Experimental results

composition, source, magnetic order
"Co2MnSn (Fm-3m, L2_1 Heusler)", lab-measured, ferromagnetic
BaNi2(AsO4)2, lab-measured, antiferromagnetic
"Pr2Ba4Cu7O14.5 (powder, planar Cu spins, 1.7 K)", lab-measured, antiferromagnetic
NiSiF6(H2O)6 (R-3), lab-measured, ferromagnetic
"Gd80Au20 (amorphous, quenched from the melt)", lab-measured, ferromagnetic
SeCuO3 (perovskite), lab-measured, ferromagnetic
"Fe (film, fct, 7 monolayers on Cu(001))", lab-measured, ferromagnetic
"Cu3Co2SbO6 (C2/c, monoclinic delafossite-derived)", lab-measured, antiferromagnetic
"BaMnO3 (R-3m, rhombohedral)", lab-measured, antiferromagnetic
Pr0.5Ca0.5MnO3 (CE-type), lab-measured, antiferromagnetic
RbO2, lab-measured, antiferromagnetic
MnWO4, lab-measured, antiferromagnetic
Fe4N (ordered face-centred), lab-measured, ferromagnetic
"YBaFe2O5 (Pmma, charge-ordered orthorhombic)", lab-measured, antiferromagnetic
"SmOs4Sb12 (Im-3, filled skutterudite, weak ferromagnetism)", lab-measured, ferromagnetic
"TbOOH (P21/m, monoclinic)", lab-measured, antiferromagnetic